Experimental results

Measurements on Ag (for Au, 923 to 1233 K) yield an activation energy of diffusion of 192 kJ/mol. By experiment, one obtains for CaMgSi2O6 (diopside, for O) an activation energy of diffusion of 457 kJ/mol. By experiment, one obtains for Ag0.9053Al0.0947 (polycrystal, for Ag, 973 to 1123 K) an activation energy of diffusion of 180 kJ/mol. By experiment, one obtains for W (Im-3m, bcc, for N) an activation energy of diffusion of 119 kJ/mol.